Values from experiment

- LiNH2: melting point (experimental) 653 K
- LaB6: melting point (experimental) 2880 K
- NbC: melting point (experimental) 3870 K
- W (bcc): melting point (experimental) 3660 K
- GaTe: melting point (experimental) 1110 K
- P2S5: melting point (experimental) 560 K
- CuGaSe2: melting point (experimental) 1310 K
- MgAl2O4 (approximate): melting point (experimental) 2400 K
- Sr2P2O7: melting point (experimental) 1650 K
- Gd3Ga5O12 (Ia-3d, garnet, Nd-doped laser crystal): melting point (experimental) 2000 K
- SrY2O4 (Pnma, polycrystal): melting point (experimental) 2410 K
- Ne (solid, triple point): melting point (experimental) 25 K
- FeS (β): melting point (experimental) 1460 K
- Dy2SiO5: melting point (experimental) 2200 K
- Al: melting point (experimental) 932 K
- O2 (solid): melting point (experimental) 55 K